Measured properties

formula & method & linear thermal expansion coefficient [10⁻⁶/K] \\
\hline
SiO2 (α-quartz, in the basal plane, 298 K) & experiment & 12.38 \\
BaTiO3 (along c, 277 to 293 K) & experiment & 6.2 \\
Cu0.92Sn0.08 (771 K) & experiment & 20.63 \\
BaZr0.8Y0.2O3 (cubic perovskite, oxygen-deficient O3-y, 290 to 1200 K) & experiment & 8.8 \\
TiSi2 & experiment & 10 \\
CaCO3 (aragonite, along a, 273 to 373 K) & experiment & 10 \\
Cr2O3 (373 to 1273 K) & experiment & 7.3 \\
ZnSe (CVD, 273 K) & experiment & 7.1 \\
BN (F-43m, cubic) & experiment & 1.8 \\
Na3.4Zr2Si2.4P0.6O12 (NaSICON, along a, 298 to 1273 K) & experiment & 5.27 \\
UMoC2 & experiment & 8.6 \\
Fe (at STP) & experiment & 12 \\
Mn (polycrystal, gamma, 273 to 293 K) & experiment & 14.8 \\
Pt (approximate design value) & experiment & 9.11 \\
ZrW2O8 (α, co-precipitated powder, 298 to 423 K) & experiment & -10.35 \\
Fe (bcc, 273 to 373 K) & experiment & 12.1 \\
BeO (ceramic, 99.5% pure) & experiment & 7.8 \\
W (nominal value, reference material for 80-2000 K) & experiment & 4 \\
TiO2 (P42/mnm, rutile, in the basal plane, 883 K) & experiment & 9.1 \\
Ag (mean from 0 C to an upper temperature of 600-1000 C) & experiment & 20.5 \\
Ni (500 K) & experiment & 15.2 \\
SiO2 (amorphous, fused quartz) & experiment & 0.43 \\
Cr (polycrystal, 173 to 273 K) & experiment & 5.1 \\
MgO (ceramic, sintered, 273 to 1273 K) & experiment & 13.9 \\
Gd3Ga5O12 (garnet) & experiment & 8 \\
Zn (163 K) & experiment & 24.6 \\
Co0.969Mo0.031 (well annealed, 5 wt% Mo, provisional values, 293 K) & experiment & 8.8 \\
LiAlSiO4 (ceramic, β-eucryptite, 99% dense, sintered with 3% Li2O-GeO2 glass, 293 to 1073 K) & experiment & 1.2 \\
Hf (200 K) & experiment & 5.7 \\
Si (296 K) & experiment & 2.81 \\
CdTe (293 K) & experiment & 4.6 \\
Ba8Ag5Si41 (Pm-3n, type-I clathrate, 150 to 300 K) & experiment & 7.7 \\